composition	density (measured) [g/cm³]
KGd(WO4)2 (Yb-doped)	7.27
Cu3(CO3)2(OH)2 (azurite, printed as specific gravity)	3.8
Pt	21.32
Cr3Si (cubic, theoretical density)	6.45
Br2 (Cmce, orthorhombic, 123 K)	4.05
BaAl2(PO4)2(OH)2 (jagowerite)	4.01
Mg6Cr2CO3(OH)16(H2O)4 (stichtite, specific gravity of mineral)	2.16
NH4CdCl3	2.93
Mg2Si2O6 (P21/c, clinoenstatite)	3.19
Na2S2O6(H2O)2 (orthorhombic)	2.19
Ca3Mg0.06Al0.11Si0.89O5 (Cm, M3, X-ray density)	3.17
BaGe2As2 (P42mc)	5.37